Task: give the experimental result for Cu (electrical copper, from specific gravity).
Answer: density 8.89 g/cm³